Measured properties

| formula | resistivity [μΩ cm], measured |
|---|---|
| W (1200 K) | 30.6 |